Measured properties

[measured] MgF2: Knoop hardness = 640 kgf/mm²
[measured] ZrC (cubic): Knoop hardness = 2090 kgf/mm²